[lab-measured] Ti0.24Fe2.76O4 (Fd-3m, spinel, A site Fe3+, for Fe, 298 K): hyperfine field = 480 kOe
[lab-measured] Fe3(PO4)2(H2O)8 (vivianite, Fe(2) site, for Fe, 5 K): hyperfine field = 135 kOe
[lab-measured] Fe3O4 (magnetite, tetrahedral A site, magnetite in rust layer, for Fe): hyperfine field = 489 kOe
[lab-measured] Mn1.98Fe0.02Sb (Fe on Mn site, below spin-flop transition, spins in basal plane, for Fe, 80 K): hyperfine field = 49.6 kOe